Table 5. Band gap of some solids
Material	$E_g$ (eV)
TiOsP	0
magnesium titanate	3.7